formula & method & refractive index \\
\hline
ZnSe (ceramic, at 587.6 nm, 293 K) & experiment & 2.625 \\
CsF (at 300 nm) & experiment & 1.506 \\
Mn13SbSi2O24 (P6/mmm, at 589 nm, långbanite, along c) & experiment & 2.31 \\
SiO2 (film, at 1500 nm, indicative, varies with preparation) & experiment & 1.445 \\
ZnSe (at 588 nm) & experiment & 2.66 \\
AgCl (at 578 nm) & experiment & 2.0693 \\
Ca3Si2O7(H2O)3 (at 589 nm, afwillite) & experiment & 1.62 \\
Ge (at 7000 nm) & experiment & 4.0086 \\
CdO (at 589 nm) & experiment & 2.55 \\
LiKSO4 (at 589 nm, in the basal plane, 298 K) & experiment & 1.4723 \\
Mg2SiO4 (at 589 nm, forsterite, middle principal value) & experiment & 1.65 \\
BaAl2Si2O8 (C2/c, at 589 nm, celsian, greatest principal value) & experiment & 1.608 \\
Na3AlF6 (at 589 nm, middle principal value) & experiment & 1.3377 \\
MgF2 (film, thin vacuum-evaporated film) & experiment & 1.412 \\
Na2SiO3(H2O)5 (at 589 nm, triclinic, single listed value) & experiment & 1.456 \\
C (Fd-3m, diamond, visible light) & experiment & 2.42 \\
NaAl(WO4)2 (at 589 nm, orthorhombic, least principal value) & experiment & 1.658 \\
K2Al12O19 (at 589 nm, β-alumina, along c) & experiment & 1.64 \\
KBF4 (at 589 nm, middle principal value, 298 K) & experiment & 1.3245 \\
Yb4(SiO4)3 (at 589 nm, least principal value) & experiment & 1.782 \\
CaMn2(BeSiO4)3 (P21/c, at 589 nm, trimerite, least principal value) & experiment & 1.715 \\
CaAl2Si2O8 (at 589 nm, anorthite, natural sample, 98.0 mol% anorthite, middle principal value) & experiment & 1.5833 \\
MgF2 (film, approximate, in the visible) & experiment & 1.38 \\
ZnS (at 488 nm, hexagonal, along c) & experiment & 2.43 \\